Measured properties

Task: give the experimental result for InP (p-type, <111> direction, light holes).
Answer: hole mass 0.12 m_e

Q: What hole mass has been measured for AlSb (F-43m, zincblende, light holes)?
A: 0.13 m_e.

Q: What hole mass has been measured for PbS?
A: 0.1 m_e.

Q: What hole mass has been measured for InP (F-43m, zincblende, light holes, 4 K)?
A: 0.12 m_e.

Task: give the experimental result for GaTe (monoclinic).
Answer: hole mass 1.34 m_e

Task: give the experimental result for Ge (density-of-states, heavy and light bands only).
Answer: hole mass 0.34 m_e

Q: What hole mass has been measured for GaAs (zincblende, heavy holes)?
A: 0.45 m_e.

Task: give the experimental result for InP (p-type, <100> direction, light holes).
Answer: hole mass 0.12 m_e